Measured properties

Al6Si2O13 (ceramic, mullite, grain-growth annealed (M-80), load 5.88 N) was studied experimentally, and its Knoop hardness equals 9.8 GPa.
As measured, SiB6 is found to have a Knoop hardness of 22.6 GPa.
As measured, Si3N4 (1 kg load) is found to have a Knoop hardness of 22 GPa.
SiC (500 gm load, approximate average over grain sizes, 298 K) was studied experimentally, and its Knoop hardness equals 23 GPa.
LiTaO3 ((11-20) face, long edge of indenter along [0001], along c, 298 K) was studied experimentally, and its Knoop hardness equals 9.2 GPa.
WC (ceramic, 40 N load, some W2C present) was studied experimentally, and its Knoop hardness equals 20 GPa.
TiB2 (hexagonal) was studied experimentally, and its Knoop hardness equals 26.5 GPa.
As measured, AlN (P63mc, (0001) face, wurtzite, approximate value) is found to have a Knoop hardness of 12 GPa.